| Compound | Eg (eV) |
|---|---|
| KCeSe₄ | 1.59 |
| potassium calcium trifluoride (KCaF₃) | 10.86 |